Reported measurements

Mo (fiber) | experimental | linear thermal expansion coefficient 4.9 10⁻⁶/K
Cu (fcc) | experimental | linear thermal expansion coefficient 16.7 10⁻⁶/K
PbWO4 (I41/a, PbWO4-I, scheelite type, along c, 300 to 450 K) | experimental | linear thermal expansion coefficient 26.8 10⁻⁶/K
BaTiO3 (at the Curie temperature, 395 K) | experimental | linear thermal expansion coefficient 11 10⁻⁶/K
Zr (293 to 373 K) | experimental | linear thermal expansion coefficient 5.94 10⁻⁶/K
Si | experimental | linear thermal expansion coefficient 2.44 10⁻⁶/K
Al (373 K) | experimental | linear thermal expansion coefficient 23.9 10⁻⁶/K
USi2 (P6/mmm, β, AlB2 type, along a) | experimental | linear thermal expansion coefficient 55 10⁻⁶/K
LaNbO4 (I41/a, scheelite, Ti-doped on Nb site, 773 to 1273 K) | experimental | linear thermal expansion coefficient 7 10⁻⁶/K
Hg (solid, along c, 118 K) | experimental | linear thermal expansion coefficient 45.5 10⁻⁶/K
MgCO3 (magnesite, along c, 313 K) | experimental | linear thermal expansion coefficient 21.3 10⁻⁶/K
Tl (P63/mmc, alpha, hcp, in the basal plane, 298 K) | experimental | linear thermal expansion coefficient 26.1 10⁻⁶/K
Si (400 K) | experimental | linear thermal expansion coefficient 3.253 10⁻⁶/K
MgAg (100 K) | experimental | linear thermal expansion coefficient 18 10⁻⁶/K
Al2O3 (ceramic, commercial sintered alumina, >99.5 wt% Al2O3, 293 to 1273 K) | experimental | linear thermal expansion coefficient 8.5 10⁻⁶/K
SmCrO3 (perovskite, mean, room temperature to 900 C, 298 to 1173 K) | experimental | linear thermal expansion coefficient 8.6 10⁻⁶/K
Y (P63/mmc, polycrystal, hcp, 298 to 873 K) | experimental | linear thermal expansion coefficient 9.3 10⁻⁶/K
SiC (293 to 1773 K) | experimental | linear thermal expansion coefficient 5 10⁻⁶/K
TaSi2 (hexagonal) | experimental | linear thermal expansion coefficient 8.9 10⁻⁶/K
Co (P63/mmc, hcp, 293 K) | experimental | linear thermal expansion coefficient 13.9 10⁻⁶/K
MgO (Fm-3m, NaCl type, mean linear coefficient, alpha_1000) | experimental | linear thermal expansion coefficient 13 10⁻⁶/K
ZrV2O7 (Pa-3, ceramic, cubic, minor ZrO2 impurity, range spans superstructure transitions, 300 to 400 K) | experimental | linear thermal expansion coefficient 45.9 10⁻⁶/K
Nb (Im-3m, bcc, 300 K) | experimental | linear thermal expansion coefficient 7.34 10⁻⁶/K
Ga1.2In0.8Se3 (hexagonal, along c, 300 to 1100 K) | experimental | linear thermal expansion coefficient 7.8 10⁻⁶/K